Measured properties

By experiment, one obtains for Er2(SO4)3(H2O)8 (monoclinic) a density of 3.2 g/cm³. By experiment, one obtains for Mg(PO3OH)(H2O)3 (Pbca, newberyite, calculated from X-ray cell) a density of 2.1 g/cm³. By experiment, one obtains for Pb3(CO3)2(OH)2 (hydrocerussite, calculated from X-ray cell) a density of 6.9 g/cm³. By experiment, one obtains for Se (A8) a density of 4.8 g/cm³.